Fe78Si9B13 (amorphous, melt-spun ribbon, heated at 1 K/min) | measured | Curie temperature 708 K